Experimental results

Experiments find that GaAs (at 413.3 nm, calculated from measured dielectric function) has a reflectance of 47.2 %.

Experiments find that Co0.54Al0.46 (Pm-3m, at 390 nm, CsCl structure, polished and annealed, hemispherical collection, 298 K) has a reflectance of 30.4 %.

Experiments find that Se (at 2000 nm, crystalline) has a reflectance of 28 %.

Experiment gives Ir (at 10000 nm) a reflectance of 96 %.

Experiments find that Cu9S8 (at 700 nm, yarrowite, R2, higher-reflectance polarisation) has a reflectance of 23 %.

Experiments find that CuS (covellite, green light, along c) has a reflectance of 27 %.

Experiments find that Ni3S2 (at 589 nm, heazlewoodite) has a reflectance of 56.5 %.

Experiments find that As4S5 (at 400 nm, uzonite, R2, polished section) has a reflectance of 18.8 %.